By experiment, one obtains for YBa2Cu3O7 (ceramic, polarised along c; sinter-forged, in the basal plane, 298 K) a transverse speed of sound of 2.66 km/s.
Measurements on Na0.44Ca0.56Al1.56Si2.44O8 (plagioclase, displacement along [1-10], along [110]) yield a transverse speed of sound of 3.9 km/s.
By experiment, one obtains for Sm a transverse speed of sound of 1.64 km/s.
Measurements on Al (rolled, isotropic) yield a transverse speed of sound of 3.04 km/s.